Measured properties

Q: What Curie-Weiss temperature has been measured for GdZnSi (P6/mmm, AlB2 type)?
A: 63 K.

Task: give the experimental result for SmFe4Al8 (I4/mmm, ThMn12 type).
Answer: Curie-Weiss temperature 68 K